According to lab measurements, Ti3C2 (C 1s, C-Ti bond, referenced to C-C at 284.6 eV, exfoliated nanosheets with some O/OH termination, for C) has a core-level binding energy of 281.4 eV.